Experimental results

compound	heat capacity (measured) [J/(mol K)]
Cr2O3 (298 K)	119
Fe (α, 273 K)	24
TiN (298.15 K)	37
SnBr2 (298.15 K)	79
CoFe2O4 (Fd-3m, ceramic, spinel, 296.02 K)	152
Th(SO4)2 (298 K)	173
SeO2 (298.15 K)	58
Mn (α, 273 K)	26